Measurements on GaAs (F-43m, zincblende, 300 K) yield a Debye temperature of 376 K.
By experiment, one obtains for YNi4B (low-temperature value, from data below 12 K, calorimetric) a Debye temperature of 458 K.
Measurements on AgGaTe2 yield a Debye temperature of 212 K.
Measurements on Nd0.1Co4Sb12 (filled skutterudite, nominal filling, 3.2% void occupancy found, diffraction) yield a Debye temperature of 267 K.
By experiment, one obtains for Na (mean value fitted over the temperature range, calorimetric, 50 to 240 K) a Debye temperature of 172 K.
Measurements on In (295 K) yield a Debye temperature of 110 K.
Measurements on Hg (solid, low-temperature value) yield a Debye temperature of 71.9 K.
By experiment, one obtains for PbTe (elastic) a Debye temperature of 136 K.
Measurements on Al (fit where heat capacity is half the Dulong-Petit value, calorimetric) yield a Debye temperature of 394 K.
By experiment, one obtains for Si (fitted where Cm = half of 3R, calorimetric) a Debye temperature of 625 K.
Measurements on Pd (fitted from about one third of Debye temperature up to it, resistivity) yield a Debye temperature of 270 K.
By experiment, one obtains for Al2SiO5 (sillimanite, elastic) a Debye temperature of 772 K.